composition, source, thermal conductivity [W/(m K)]
Ni (77 K), lab-measured, 195
"Pd (Fm-3m, fcc, 293 K)", lab-measured, 71